Experiments find that MgO (cubic) has a unit cell of a = 4.213 Å. Experiments find that PuAl2 (Fd-3m, Cu2Mg type) has a unit cell of a = 7.831 Å. Experiment gives Nb2O5 (T, γ-monoclinic) a unit cell of a = 7.31 Å, b = 15.72 Å. Experiment gives CaIrO3 (orthorhombic) a unit cell of a = 3.145 Å, b = 9.855 Å, c = 7.293 Å. Experiment gives TaAl3 (I4/mmm, TiAl3 type (DO22)) a unit cell of a = 3.85 Å. Experiment gives Cu2Te (room-temperature hexagonal superstructure, tripled a and c axes, 33.3 at.% Te, 298 K) a unit cell of a = 12.54 Å, c = 21.71 Å. Experiments find that Ta0.28B0.72 (P6/mmm, AlB2 type, high-boron composition of TaB2 phase) has a unit cell of a = 3.057 Å. Experiments find that Mn2B (tetragonal) has a unit cell of a = 5.149 Å, c = 4.209 Å.